Experimental results

Researchers measured Gd2(MoO4)3 and found that its elastic constant C66 is 33 GPa.

Researchers measured Cd (P63/mmc, hcp, 298 K) and found that its elastic constant C66 is 37 GPa.

Researchers measured Mn2SiO4 (olivine, 298 K) and found that its elastic constant C66 is 58 GPa.

When BeO is measured, the elastic constant C66 is 152 GPa.

When Co (P63/mmc, hcp, 298 K) is measured, the elastic constant C66 is 71 GPa.

Researchers measured CdSe (P63mc, wurtzite) and found that its elastic constant C66 is 14 GPa.

When Hf (P63/mmc, hcp, contains 4.1 mass% Zr, 173 K) is measured, the elastic constant C66 is 55 GPa.

Researchers measured Co2SiO4 (400 K) and found that its elastic constant C66 is 64 GPa.

When (NH4)2BeF4 (200 K) is measured, the elastic constant C66 is 9.9 GPa.

When NiZr2 (293 K) is measured, the elastic constant C66 is 9.7 GPa.

Researchers measured NaNH4SeO4(H2O)2 (293 K) and found that its elastic constant C66 is 5.2 GPa.